Laboratory data

## KCa4FSi8O20(H2O)8 (at 589 nm, apophyllite, optically negative sample, along c)
Measured results
refractive index: 1.5429

## GaN (at 500 nm)
Measured results
refractive index: 2.5

## ZnO (at 633 nm, highly conductive sample, 2.67 S/cm, in the basal plane)
Measured results
refractive index: 1.9795

## SiO2 (amorphous, at 207 nm)
Measured results
refractive index: 1.543

## K2Co(SO4)2(H2O)6 (at 535 nm, monoclinic, least principal value)
Measured results
refractive index: 1.483

## Si (film, at 3000 nm)
Measured results
refractive index: 3.45

## Gd2(MoO4)3 (at 457.9 nm, along b)
Measured results
refractive index: 1.8758

## NaAlSi3O8 (at 589 nm, analbite (triclinic, disordered), greatest principal value)
Measured results
refractive index: 1.534

## NH4Ga(SO4)2(H2O)12 (at 431 nm, alum, 288 to 294 K)
Measured results
refractive index: 1.4786

## BeAl2O4 (at 589 nm, chrysoberyl, synthetic alexandrite, Czochralski-grown, colour-change doped, greatest principal value)
Measured results
refractive index: 1.749

## AlPO4(H2O)2 (Pbca, at 589 nm, variscite, greatest principal value)
Measured results
refractive index: 1.594

## Na3Ca2(CO3)3F (at 589 nm, greatest principal value)
Measured results
refractive index: 1.569

## BaAl2(CO3)2(OH)4(H2O)3 (at 589 nm, hydrodresserite, least principal value)
Measured results
refractive index: 1.501

## LiIO3 (at 2249.3 nm, along c, 298 K)
Measured results
refractive index: 1.705

## Fe2(SO4)3(H2O)7 (at 589 nm, greatest principal value)
Measured results
refractive index: 1.64

## ZrO2 (film, at 1500 nm, indicative, varies with preparation)
Measured results
refractive index: 2.035